composition, source, density [g/cm³]
Nb2C, measured, 7.85
"CuSeO3(H2O)2 (P212121, orthorhombic)", measured, 3.3
UB12, measured, 5.825
"VC (Fm-3m, rock-salt)", measured, 5.649
Gd (at STP), measured, 7.87
"ZnAl2O4 (Fd-3m, gahnite, nearly pure natural gemstone)", measured, 4.64
"TiO2 (P42/mnm, rutile, from unit cell)", measured, 4.2743
Co2C, measured, 7.67